Reported measurements

## Re (P63/mmc, hcp)
Lab-measured results
superconducting temperature: 1.7 K

## Tl2Ba2CuO6 (polycrystal, tetragonal 2201, quenched, slightly Tl-deficient)
Lab-measured results
superconducting temperature: 17 K

## DyBa2Cu4O8 (R1-2-4 structure, approximate)
Lab-measured results
superconducting temperature: 80 K

## Nb0.34Ti0.66 (Im-3m, β (bcc), 50 mass% Ti)
Lab-measured results
superconducting temperature: 8.5 K